In the laboratory, ZnO (polycrystal, for Zn, 1070 to 1670 K) shows a diffusion prefactor D0 of 100 cm²/s.
According to lab measurements, V (dilute limit, for D) has a diffusion prefactor D0 of 0.00038 cm²/s.